{"formula": "Li2SO4(H2O)", "source": "measured", "piezoelectric coefficient d25 [pC/N]": -7.1}
{"formula": "Li2SO4(H2O) (monoclinic, class 2, 298 K)", "source": "measured", "piezoelectric coefficient d25 [pC/N]": -5}